According to lab measurements, Zr0.91Y0.18O2.09 (yttria-stabilised zirconia, 293 K) has a linear thermal expansion coefficient of 7.8 10⁻⁶/K.
In the laboratory, MgO (approximate, 298 K) shows a linear thermal expansion coefficient of 10 10⁻⁶/K.